Fe2O3 (hematite, weakly ferromagnetic (canted) below this temperature) | lab-measured | Néel temperature 956 K